Laboratory data

Q: What superconducting temperature has been measured for Tc?
A: 7.9 K.

Q: What superconducting temperature has been measured for YBa1.4Sr0.6Cu3O6.948?
A: 84.4 K.

Q: What superconducting temperature has been measured for TbFeAsO0.9F0.1?
A: 46 K.

Task: give the experimental result for Eu1.85Ce0.15CuO4 (I4/mmm, ceramic, T', sintered 1100 C, argon annealed 875 C).
Answer: superconducting temperature 11.7 K

Q: What superconducting temperature has been measured for In (film, oxygen-doped during evaporation, 815 A thick, on sapphire)?
A: 3.44 K.

Q: What superconducting temperature has been measured for TaC?
A: 10.1 K.

Q: What superconducting temperature has been measured for Tl2Ba2Ca2Cu3O10 (zero pressure, not optimally doped)?
A: 99.5 K.

Q: What superconducting temperature has been measured for Nd1.85Ce0.15CuO4 (I4/mmm, T', onset, slightly oxygen deficient (O4-y))?
A: 22 K.

Task: give the experimental result for YbMo6S8 (hR15).
Answer: superconducting temperature 9.2 K

Task: give the experimental result for SmO0.9F0.1FeAs (P4/nmm, ZrCuSiAs type, approximate).
Answer: superconducting temperature 56 K

Task: give the experimental result for Ga.
Answer: superconducting temperature 1.12 K

Q: What superconducting temperature has been measured for Pa (van Arkel-de Boer sample)?
A: 0.42 K.

Q: What superconducting temperature has been measured for NbS2 (hexagonal)?
A: 5.4 K.

Task: give the experimental result for Be (amorphous).
Answer: superconducting temperature 9.9 K

Q: What superconducting temperature has been measured for Zr0.95Sc0.05 (approximate value)?
A: 0.06 K.

Q: What superconducting temperature has been measured for HgBa2Ca2Cu3O8 (powder, Hg1223, optimally doped, O2-annealed, onset)?
A: 134 K.

Q: What superconducting temperature has been measured for YBa2Cu3O7 (Y123, single-domain crystal, oxygen content near 7)?
A: 90 K.

Q: What superconducting temperature has been measured for Tl0.5Pb0.5Sr2Ca2Cu3O9 (approximate maximum value)?
A: 120 K.

Q: What superconducting temperature has been measured for Li0.25Sr2CuO2I2 (polycrystal, electrochemically Li-intercalated)?
A: 4.5 K.

Q: What superconducting temperature has been measured for Hg (rhombohedral)?
A: 4.15 K.

Task: give the experimental result for Re10Nb60Hf10Zr10Ti10 (Im-3m, bcc, arc-melted, nominal composition).
Answer: superconducting temperature 5.7 K

Task: give the experimental result for Ti0.5W0.5C (Fm-3m, NaCl type).
Answer: superconducting temperature 6.7 K

Q: What superconducting temperature has been measured for YBa2Cu2.7Ga0.3O7 (onset; nominal O7)?
A: 66 K.

Task: give the experimental result for Y0.25Eu0.75Ba2Cu3O7 (orthorhombic, oxygen content 7-x).
Answer: superconducting temperature 95 K